In the laboratory, C (graphite) shows an elastic constant C44 of 4.6 GPa.

According to lab measurements, ZnS (cubic, 302 K) has an elastic constant C44 of 45.1 GPa.

According to lab measurements, SiO2 (quartz) has an elastic constant C44 of 57.94 GPa.

In the laboratory, NaCl (Fm-3m, rocksalt) shows an elastic constant C44 of 12.7 GPa.

In the laboratory, LiNbO3 (constant electric field) shows an elastic constant C44 of 60.523 GPa.

According to lab measurements, Zr (hexagonal) has an elastic constant C44 of 33 GPa.

In the laboratory, Si0.65H0.35 (amorphous, film, a-Si:H, about 35 at% H, deposited at 300 K) shows an elastic constant C44 of 24 GPa.

In the laboratory, Si (Fd-3m, diamond) shows an elastic constant C44 of 79.2 GPa.